Laboratory data

Experiment gives W ((111) face, clean surface) a work function of 4.47 eV.
Experiment gives Th (Fm-3m, fcc) a work function of 3.41 eV.
Experiment gives Mo ((001) face) a work function of 4.5 eV.
Experiment gives WC (Richardson value, A = 2.7 A/cm2K2) a work function of 3.6 eV.
Experiment gives Ag (film) a work function of 4.42 eV.
Experiments find that Ni ((001) face) has a work function of 5.22 eV.
Experiments find that C (film, graphene, epitaxial trilayer on SiC with buffer layer) has a work function of 4.43 eV.
Experiment gives W ((110) face) a work function of 5.48 eV.
Experiment gives Au ((111) face, clean surface) a work function of 5.37 eV.
Experiment gives Tl (P63/mmc, α-Tl, hcp) a work function of 4.05 eV.
Experiment gives Mg (average over several experimental determinations) a work function of 3.64 eV.
Experiments find that Cr (approximate) has a work function of 4.5 eV.
Experiments find that Sb has a work function of 4.63 eV.
Experiment gives Cu (film, polycrystalline film on glass, annealed to 473 K, (111) planes exposed) a work function of 4.94 eV.
Experiments find that W2C (Richardson value, A = 190 A/cm2K2) has a work function of 4.58 eV.
Experiment gives Ag (film, polycrystalline film) a work function of 4 eV.